Values from experiment

Experiment gives Bi (polycrystal, cast, 183 K) a linear thermal expansion coefficient of 12.3 10⁻⁶/K.
Experiments find that Al0.2Ga0.8PO4 (low cristobalite, orthorhombic, mean below transition to cubic phase, along a) has a linear thermal expansion coefficient of 18.8 10⁻⁶/K.
Experiments find that WC (P-6m2, WC-type (Bh), along a) has a linear thermal expansion coefficient of 5.2 10⁻⁶/K.
Experiments find that Ru (along c, 523 K) has a linear thermal expansion coefficient of 9.8 10⁻⁶/K.